Values from experiment

In the laboratory, Si (donor, interstitial Fe, substitutional Ga, one of two configurations, for Ga-Fe pair) shows a defect level above the valence band of 0.14 eV.
According to lab measurements, Si ((111) face, +/0 level, amphoteric, at the (111) Si/SiO2 interface, not bulk, for P_b centre (trivalent Si dangling bond at Si/SiO2 interface)) has a defect level above the valence band of 0.3 eV.
According to lab measurements, Si (donor, interstitial Fe, for Fe) has a defect level above the valence band of 0.39 eV.
According to lab measurements, Si (donor, +/0, substitutional, for Mn) has a defect level above the valence band of 0.34 eV.